Measured properties

composition, source, refractive index
"Mg2CaCl6(H2O)12 (R-3, at 589 nm, tachyhydrite, along c)", experimental, 1.512
"MgAl2O4 (Fd-3m, spinel, flux-grown blue gem, cobalt-coloured with higher iron content)", experimental, 1.717
"LiAlSi2O6 (C2/c, at 589 nm, spodumene, greatest principal value)", experimental, 1.676
"GeO2 (P42/mnm, at 589 nm, tetragonal, argutite, along c)", experimental, 2.05
"Be3Al2Si6O18 (P6/mcc, at 589 nm, beryl, natural, most common value, along c)", experimental, 1.568
"Fe5(PO4)4(OH)2(H2O)2 (P2/c, at 589 nm, giniite, middle principal value)", experimental, 1.803
"SiO2 (at 1500 nm, quartz, in the basal plane)", experimental, 1.529
"NaNO2 (at 1065 nm, middle principal value)", experimental, 1.4036
"CaAl18(PO4)12(OH)20(H2O)28 (at 589 nm, matulaite, single value)", experimental, 1.576
"Na2SO4 (at 589 nm, orthorhombic, least principal value)", experimental, 1.4669
"SiO2 (P6222, at 589 nm, high (β) quartz, mean index, high-temperature form)", experimental, 1.54
"ZnSe (polycrystal, at 1400 nm, CVD)", experimental, 2.4609
"HgS (at 589 nm, average of principal indices)", experimental, 3.058
"Tl2Fe(SO4)2(H2O)6 (at 589 nm, Tutton's salt, least principal value)", experimental, 1.5929
"SiC (at 589 nm, hexagonal (synthetic moissanite), along c)", experimental, 2.691
"Na4K3Mg(CrO4)B24O39(OH)(H2O)12 (P-31c, at 589 nm, iquiqueite, along c)", experimental, 1.447